Laboratory data

- SbCl3 (299 K): density (lab-measured) 3.064 g/cm³
- V2GaC (211 MAX phase, theoretical density from lattice parameters): density (lab-measured) 6.39 g/cm³
- Na2S2O3 (P21/c): density (lab-measured) 2.345 g/cm³
- Ti2AlC (polycrystal, 298 K): density (lab-measured) 4 g/cm³
- NaCrSi2O6 (kosmochlor): density (lab-measured) 3.6 g/cm³
- NaCa2Si3O8(OH) (pectolite, given as specific gravity): density (lab-measured) 2.86 g/cm³
- NaCl (halite, specific gravity of mineral): density (lab-measured) 2.2 g/cm³
- ScIr3Si7 (R-3c, from lattice constants): density (lab-measured) 8.403 g/cm³
- Si3N4 (γ): density (lab-measured) 4 g/cm³
- VI3 (298 K): density (lab-measured) 5.21 g/cm³
- Ca4MgB12As2O28(H2O)18 (P21/c, teruggite): density (lab-measured) 2.149 g/cm³
- U (Im-3m, γ (bcc), high-temperature phase, stable above 774 C): density (lab-measured) 18.06 g/cm³
- Mo (fibre or wire, given as specific gravity): density (lab-measured) 10.2 g/cm³
- Al (polycrystal, commercial-purity 1100): density (lab-measured) 2.7 g/cm³
- Fe0.942Si0.058 (3 wt% Si grain-oriented steel): density (lab-measured) 7.67 g/cm³
- KMg3(AlSi3O10)(OH)2 (C2/m, phlogopite, specific gravity): density (lab-measured) 2.86 g/cm³
- KB(CN)4 (tetragonal, calculated from X-ray cell): density (lab-measured) 1.479 g/cm³
- CaSO4 (Cmcm, anhydrite): density (lab-measured) 2.953 g/cm³
- Tb (P63/mmc, α, hcp, 298 K): density (lab-measured) 8.234 g/cm³
- Eu (293 K): density (lab-measured) 5.16 g/cm³
- BaMn10O20(H2O)3 (C2/m, psilomelane): density (lab-measured) 4.71 g/cm³
- Cu6Tl2SbS4 (chalcothallite): density (lab-measured) 6.6 g/cm³
- SrCO3 (strontianite, from specific gravity): density (lab-measured) 3.78 g/cm³
- PbTe: density (lab-measured) 8.2 g/cm³